Values from experiment

GdIn3S6 (Pbam, orthorhombic, directly measured density) | measured | density 4.54 g/cm³
TiC (Fm-3m, NaCl type) | measured | density 4.9 g/cm³
SiC | measured | density 3.1 g/cm³
Tl (α (hexagonal)) | measured | density 11.85 g/cm³
CoAsS (Pca21, cobaltite, calculated from X-ray cell) | measured | density 6.335 g/cm³
Na (specific gravity relative to water, 293 K) | measured | density 0.97 g/cm³
Y3Al5O12 (Ce-activated, 298 K) | measured | density 4.56 g/cm³
Cu2GeTe3 (cubic, X-ray density from measured cell) | measured | density 6.11 g/cm³